composition, source, activation energy of diffusion [eV]
"Ge (for Sb, 873 to 1173 K)", experimental, 2.5
"Ti (Im-3m, β, bcc, lattice self-diffusion, for Ti)", experimental, 1.35